## CaFeSi2O6 (hedenbergite, 298 K)
Measured results
elastic constant C23: 86 GPa

## BaSO4 (barite, 298 K)
Measured results
elastic constant C23: 28.9 GPa

## Mg0.845Fe0.155SiO3 (bronzite (orthopyroxene), 84.5 percent MgSiO3)
Measured results
elastic constant C23: 50 GPa

## Al4SiO8 (mullite, 298 K)
Measured results
elastic constant C23: 135.6 GPa